NaF | experimental | refractive index 1.33
Pb2CO3Cl2 (phosgenite, orange light, along c) | experimental | refractive index 2.14